Laboratory data

Measurements on GaAs (for Sn, 1173 to 1423 K) yield an activation energy of diffusion of 1.8 eV.